Band gap
- LaOs₄As₁₂: 0 eV
- Cs₂Cr₃As₃: 0 eV